Values from experiment

[experimental] In (30 K): thermal conductivity = 1.2 W/(cm K)
[experimental] SiC (CVD, at 273 or 293 K): thermal conductivity = 1.6 W/(cm K)